Experimental results

| compound | melting point [°C], experimental |
|---|---|
| ZrB12 (incongruent, approximate) | 2030 |
| CoAl (congruent) | 1628 |